Values from experiment

Ga0.47In0.53As (film, high-purity n-type, 6 um epitaxial layer on InP, 300 K) | experimental | electron mobility 12000 cm²/(V s)